As measured, GaAs (low temperature) is found to have an exciton binding energy of 4.2 meV.